{"formula": "Mg2(B6O7(OH)6)2(H2O)9 (P21/c, admontite, measured specific gravity)", "source": "lab-measured", "density [g/cm³]": 1.8}
{"formula": "Pb0.9765Tl0.0235 (77 K)", "source": "lab-measured", "density [g/cm³]": 12}
{"formula": "KMg3(AlSi3O10)F2 (fluor-phlogopite 1M, 298 K)", "source": "lab-measured", "density [g/cm³]": 2.9}
{"formula": "BaAl12O19 (P63/mmc, β-alumina)", "source": "lab-measured", "density [g/cm³]": 3.7}
{"formula": "Al2SiO5 (sillimanite)", "source": "lab-measured", "density [g/cm³]": 3.2}
{"formula": "NaHCO3(H3BO3)(H2O)2 (C2, qilianshanite, calculated from X-ray cell)", "source": "lab-measured", "density [g/cm³]": 1.6}
{"formula": "Pd0.3Ag0.7", "source": "lab-measured", "density [g/cm³]": 11}
{"formula": "CdS", "source": "lab-measured", "density [g/cm³]": 4.8}
{"formula": "Zn6Al6(SO4)2(OH)26(H2O)5 (zincaluminite, specific gravity)", "source": "lab-measured", "density [g/cm³]": 2.3}
{"formula": "NbP (tetragonal, 298 K)", "source": "lab-measured", "density [g/cm³]": 6.5}
{"formula": "HgO (Pnma, montroydite, calculated from X-ray cell)", "source": "lab-measured", "density [g/cm³]": 11}
{"formula": "As (specific gravity)", "source": "lab-measured", "density [g/cm³]": 5.7}